Experiment gives La(OH)3 (at 589 nm) a refractive index of 1.76. Experiment gives InP (bulk) a refractive index of 3.5. Experiments find that Na2SiO3 (at 589 nm, single value) has a refractive index of 1.52. Experiment gives Ir (at 619.9 nm) a refractive index of 2.5. Experiments find that Ba2NaNb5O15 (at 532.1 nm, point group mm2, least principal value) has a refractive index of 2.2502. Experiments find that AgCl (at 431 nm) has a refractive index of 2.135. Experiments find that CaAl4O7 (at 589 nm, monoclinic, middle principal value) has a refractive index of 1.6184. Experiments find that K2Ce(NO3)6 (at 589 nm, middle principal value) has a refractive index of 1.681. Experiments find that Be3Al2Si6O18 (at 589 nm, beryl (emerald), natural emerald, Cr-bearing, typical value, in the basal plane) has a refractive index of 1.583. Experiments find that LiKSO4 (at 486 nm, along c) has a refractive index of 1.4762. Experiments find that SiO2 (quartz, coloured by Fe or Al impurity) has a refractive index of 1.55. Experiments find that AlO(OH) (at 589 nm, II, greatest principal value) has a refractive index of 1.661. Experiments find that BaY2F8 (C2/m, at 632.8 nm, monoclinic, least principal value, 300 K) has a refractive index of 1.5142. Experiments find that PbS (at 589 nm, galena) has a refractive index of 4.3. Experiments find that NaHSi2O4(OH)2(H2O)2 (Pmna, at 589 nm, kanemite, greatest principal value) has a refractive index of 1.478. Experiments find that Co3(AsO4)2(H2O)8 (at 589 nm, monoclinic, least principal value) has a refractive index of 1.626. Experiments find that YAlO3 (typical value, middle principal value) has a refractive index of 1.938. Experiment gives Cr3Si (film, at 1549.8 nm, polycrystalline film) a refractive index of 2.273. Experiments find that KAlSi3O8 (C2/m, at 589 nm, orthoclase, middle principal value) has a refractive index of 1.525. Experiment gives CePO4 (P21/c, at 589 nm, monazite, middle principal value) a refractive index of 1.797. Experiments find that InAs (at photon energy near the band gap, 300 K) has a refractive index of 3.52. Experiment gives CaMoO4 (at 1083 nm, in the basal plane, 292.65 K) a refractive index of 1.9432. Experiments find that MgS (Fm-3m, at 589 nm, halite structure) has a refractive index of 2.27. Experiment gives KNO3 (Pnma, at 397 nm, niter, middle principal value) a refractive index of 1.5385. Experiment gives Si (at 690.6 nm) a refractive index of 3.796. Experiments find that Mg3Si2O5(OH)4 (at 589 nm, serpentine, mineral, anisotropic) has a refractive index of 1.55. Experiment gives CaCO3 (Pnma, at 589 nm, aragonite, mean refractive index over directions) a refractive index of 1.632. Experiments find that CaAl2Si2O8 (P-1, at 589 nm, anorthite, least principal value) has a refractive index of 1.5756. Experiments find that Rb2PtF6 (least principal value) has a refractive index of 1.508. Experiments find that CaMn4Si5O15 (at 589 nm, rhodonite, least principal value) has a refractive index of 1.729. Experiments find that KCl (at 10600 nm) has a refractive index of 1.454. Experiment gives SnTe (at 2000 nm, cubic, 298 K) a refractive index of 6.5.